In the laboratory, Ca2Si2O6(H2O)3 (at 589 nm, crestmoreite, middle principal value) shows a refractive index of 1.603.
In the laboratory, MgO (film, at 550 nm, listed at 573 K, probably substrate temperature) shows a refractive index of 1.7.
In the laboratory, BeO (at 1.22364e+06 nm, at 245 GHz) shows a refractive index of 2.6126.
According to lab measurements, Pb5(VO4)3Cl (at 589 nm, vanadinite, in the basal plane) has a refractive index of 2.416.